Laboratory data

Q: What superconducting temperature has been measured for Bi2Sr1.6La0.4CuO6 (optimally doped, p about 0.16)?
A: 30 K.

Q: What superconducting temperature has been measured for YBaSrCu3O7 (Pmmm, approximate maximum value)?
A: 84 K.